formula & method & Néel temperature [K] \\
\hline
FeS (hexagonal layer, weighted mean of several measurement methods) & experiment & 613 \\
Mn3Zn0.41Ag0.41N (antiperovskite) & experiment & 220 \\
MnCl2(H2O)4 (α) & experiment & 1.6 \\
CoCO3 & experiment & 18 \\
DyAsO4 & experiment & 2.5 \\
KCoF3 & experiment & 113 \\
Tm0.55Y0.45 & experiment & 37 \\
Ca3Fe2Ge3O12 (Ia-3d, garnet) & experiment & 13 \\
MnO2 & experiment & 93 \\
Ce2Sn5 (Ce2Sn5 type) & experiment & 3 \\
V3S4 & experiment & 9 \\
Dy & experiment & 175 \\
CeSi (zero field) & experiment & 6 \\
CaMn7O12 (incommensurate helical magnetic structure below this) & experiment & 90 \\
CaFe3O(Si2O7)(OH) (ilvaite) & experiment & 118 \\
TbFeO3 (N2, lower transition) & experiment & 8.4 \\
Er (sinusoidal antiferromagnet below this) & experiment & 85 \\
NiCl2(H2O)2 (upper of two transitions) & experiment & 7.2 \\
FeO(OH) (Cmcm, lepidocrocite (gamma)) & experiment & 77 \\
TbPO4 (I41/amd, zircon) & experiment & 2.3 \\
EuAl2Ge2 & experiment & 27 \\
BaMnO3 (2H) & experiment & 59 \\
Mn0.5Fe0.5WO4 (approximate) & experiment & 45 \\
Mn3ZnN (antiperovskite) & experiment & 183 \\